Task: give the experimental result for MgB2 (from measured Tc and average phonon energy, mu* = 0.1 assumed, McMillan).
Answer: electron–phonon coupling constant 0.9